Measured properties

| compound | volume thermal expansion coefficient [10⁻⁶/K], measured |
|---|---|
| KF (89 to 194 K) | 79 |
| NaCl (mean over range, 89 to 194 K) | 93 |